Values from experiment

When KCuF3 (I4/mcm, tetragonal distorted perovskite) is measured, the unit cell is a = 5.855 Å, c = 7.852 Å.

When TiC0.5 is measured, the unit cell is a = 4.299 Å.

When AuCu (oI40) is measured, the unit cell is a = 3.676 Å.

Researchers measured Na0.3K2.52Ca1.06Mg2(H2O)31.48Si26.28Al9.72O72 (P63/mmc, mazzite) and found that its unit cell is a = 18.392 Å, c = 7.646 Å.

Researchers measured Mn49.3Ni40.2In10.5 (Fm-3m, polycrystal, L2_1, as-quenched melt-spun ribbon, 298 K) and found that its unit cell is a = 6.001 Å.

Researchers measured CaO (Fm-3m, B1, recovered after high-pressure laser heating, 298 K) and found that its unit cell is a = 4.818 Å.

Researchers measured Ni2NbAl (Fm-3m, Cu2MnAl type) and found that its unit cell is a = 5.974 Å.

When ZnFe2O4 (spinel) is measured, the unit cell is a = 8.442 Å.